composition	unit cell (experimental)
Cs4Th(NCS)8(H2O)2 (monoclinic)	a = 13.5 Å
ZnSeO3(H2O)2 (monoclinic)	a = 7.68 Å, b = 8.8 Å, c = 6.49 Å
CaMoO4 (I41/a)	a = 5.23 Å, c = 11.44 Å
U0.3Pu0.7Sn3	a = 4.624 Å
Ac2S3 (bcc)	a = 8.97 Å
PbZrO3 (cubic perovskite, 520 K)	a = 4.161 Å
Tb (hexagonal)	a = 3.61 Å
Ca3La3(BO3)5 (P63mc)	a = 10.53 Å, c = 6.398 Å
Sr4Ti3O10 (body-centred tetragonal)	a = 3.9 Å, c = 28.1 Å
Nb0.834Rh0.166 (α Nb solid solution)	a = 3.25 Å
Cu2Se (Fm-3m, berzelianite, C1)	a = 5.759 Å
MoC (γ, hP2)	a = 2.91 Å
LaNi4.3Mn0.4Al0.3	a = 5.059 Å, c = 4.037 Å
Zr92.5Sc11Y4O207.5 (t' (tetragonal), pseudo-cubic fluorite-type cell)	a = 5.098 Å, c = 5.135 Å
EuSe (Fm-3m, halite, 298 K)	a = 6.191 Å
RbBr (powder, cubic, 298 K)	a = 6.889 Å
In (I4/mmm, tetragonal, face-centred tetragonal cell)	a = 4.599 Å, c = 4.947 Å
Bi0.85Nd0.15FeO3 (polycrystal, tetragonal, 298 K)	a = 5.6 Å, c = 7.8 Å
CeAl2 (Fd-3m, Cu2Mg type)	a = 8.059 Å
ZrMn0.75Ni1.25 (Fd-3m, C15, nominal composition, Zr7Ni10 also present)	a = 7.037 Å
MnBi (high-temperature phase, stable above 633 K)	a = 4.339 Å, c = 5.964 Å
PuTe3 (NdTe3 type)	a = 4.343 Å, b = 25.55 Å, c = 4.343 Å
DyCo4B (P6/mmm, CeCo4B type, 298 K)	c = 6.863 Å
GdAlO3 (GdFeO3 type)	a = 5.247 Å, b = 5.304 Å, c = 7.447 Å